Values from experiment

[measured] GaAs: temperature slope of the gap = -0.5 meV/K
[measured] Bi2Se3 (trigonal, approximate, n-type): temperature slope of the gap = -0.2 meV/K